Measured properties

Measurements on CaAlSiO4(OH) (vuagnatite) yield a unit cell of a = 7.055 Å, b = 8.542 Å, c = 5.683 Å.